Experimental results

[lab-measured] Sn (β (white), 293 K): heat capacity = 26.2 J/(mol K)
[lab-measured] Ni (commercial-purity nickel, 298 K): heat capacity = 26.8 J/(mol K)
[lab-measured] Sr (298 K): heat capacity = 26.4 J/(mol K)
[lab-measured] MnCO3 (rhodochrosite, 300 K): heat capacity = 80.87 J/(mol K)
[lab-measured] K2CrO4 (mean over range, annealed, 290 to 371 K): heat capacity = 150.3 J/(mol K)
[lab-measured] NaF: heat capacity = 46.9 J/(mol K)
[lab-measured] Ti (labelled as constant-volume specific heat, 300 K): heat capacity = 25 J/(mol K)
[lab-measured] SiO2: heat capacity = 44.4 J/(mol K)